ZnSnAs2 is known to have a bandgap of around 0.7 eV. With a bandgap of 2.12 eV, Cs2ZnSn3Se8 is a semiconductor. BaSn2S5 has a 2.35 eV bandgap. Consider CsInSnS4, which has a bandgap of about 2.92 eV.